compound & method & standard entropy [J/(mol K)] \\
\hline
LiFeO2 (298 K) & experiment & 75.3 \\
Ag3PO4 (cubic, 298 K) & experiment & 258 \\
NH4I (298 K) & experiment & 117 \\
Na4P2O7(H2O)10 (monoclinic, 298 K) & experiment & 689 \\
Se (298 K) & experiment & 42.28 \\
TiO (α, 298 K) & experiment & 35 \\
Na2B4O7 (298 K) & experiment & 189 \\
UO2Cl2 (298 K) & experiment & 151 \\
Bi2Se3 (298.15 K) & experiment & 243.5 \\
UAl2 (cubic, 298 K) & experiment & 97.5 \\
Li2CO3 (monoclinic, 298 K) & experiment & 90.4 \\
ZrCl4 (polycrystal, 298.15 K) & experiment & 181.42 \\
Zr (298 K) & experiment & 38.97 \\
AlN (298 K) & experiment & 20.8 \\
Ca3(PO4)2 (beta, 298 K) & experiment & 236 \\
Sb (rhombohedral, 298 K) & experiment & 45.7 \\
NaAl3Si3O10(OH)2 (paragonite, ordered, 298 K) & experiment & 277.1 \\
MnCl2(H2O)2 (298 K) & experiment & 218.8 \\
B (crystalline, 298 K) & experiment & 5.86 \\
Mg7Si8O22(OH)2 (anthophyllite, adjusted for consistency with phase equilibria, 298 K) & experiment & 535.2 \\
CdCl2(H2O)2.5 (monoclinic, 298 K) & experiment & 233 \\
PbO & experiment & 68.2 \\
Fe3Al2Si3O12 (Ia-3d, almandine, 298 K) & experiment & 342.6 \\
KI (298 K) & experiment & 106 \\